| formula | bond length [Å], lab-measured |
|---|---|
| PbZrF6 (β-BaZrF6 type, shorter Zr-F(B) bonds of ZrF8 dodecahedron, for Zr-F) | 2 |
| CuSO4(H2O)5 (water 2, H2, for O-H) | 0.96 |